formula	defect level above the valence band (experimental) [meV]
CuInSe2 (film, acceptor, from free-to-bound emission, for Cu vacancy, 12 K)	60
GaAs (acceptor, hole binding energy, for Zn)	30.6